Laboratory data

[lab-measured] KMgClSO4(H2O)3 (at 589 nm, kainite, greatest principal value): refractive index = 1.52
[lab-measured] Al2O3 (R-3c, corundum (ruby), Cr-doped (ruby), in the basal plane): refractive index = 1.7638
[lab-measured] Zn5(OH)6(CO3)2 (at 589 nm, hydrozincite, least principal value): refractive index = 1.65
[lab-measured] CuSO4(H2O)5 (P-1, at 589 nm, chalcanthite, least principal value): refractive index = 1.514
[lab-measured] SrSO4 (at 589 nm, celestite, birefringent): refractive index = 1.62
[lab-measured] CaFeSi2O6 (C2/c, at 589 nm, hedenbergite, greatest principal value): refractive index = 1.756
[lab-measured] K3Li2Nb5O15 (at 633 nm, 4mm, along c): refractive index = 2.163
[lab-measured] ZnSe (ceramic, at 1500 nm, 293 K): refractive index = 2.4575
[lab-measured] Mg4(CO3)3(OH)2(H2O)3 (at 589 nm, hydromagnesite, middle principal value): refractive index = 1.53
[lab-measured] Na3AlF6 (film, cryolite, average over film preparations): refractive index = 1.35
[lab-measured] InAs (at 3444 nm, at the bandgap wavelength): refractive index = 3.52
[lab-measured] CaCl2(H2O)6 (at 589 nm, along c): refractive index = 1.4949
[lab-measured] Ge (Fd-3m, at 400 nm, diamond, 293 K): refractive index = 4.2
[lab-measured] Mn3Al2(SiO4)3 (at 535 nm, spessartine, natural mineral): refractive index = 1.8158
[lab-measured] Cs2Pt(NO2)4Cl2 (isomer with Cl trans to Cl, middle principal value): refractive index = 1.767
[lab-measured] MgCO3 (at 589 nm, trigonal, along c, 298 K): refractive index = 1.515